Values from experiment

Experiments find that Ta2O5 (capacitor dielectric) has a breakdown field of 6.25 MV/cm.
Experiments find that HfO2 (film, intrinsic, approximate) has a breakdown field of 4 MV/cm.
Experiment gives ZrO2 (film) a breakdown field of 1 MV/cm.
Experiment gives BaTiO3 (293 K) a breakdown field of 0.08 MV/cm.
Experiments find that SiO2 (amorphous, film, approximate, voltage ramp about 1 V/s, thickness dependent) has a breakdown field of 10 MV/cm.
Experiment gives SiO2 (amorphous, film, thermal oxide, density 2.05) a breakdown field of 4.9 MV/cm.
Experiments find that BeO (ceramic, AC, 298 K) has a breakdown field of 0.066 MV/cm.
Experiment gives SiC (P63mc, 1e+17 carriers per cm³, 4H, n-type, donor doping 1e17 cm-3, along c, 300 K) a breakdown field of 3 MV/cm.